Q: What thermal conductivity has been measured for Cu0.686Zn0.314 (approximate; composition converted from weight percent, 194 K)?
A: 92 W/(m K).

Q: What thermal conductivity has been measured for Mg (polycrystal, 99.97% purity, 298 K)?
A: 167 W/(m K).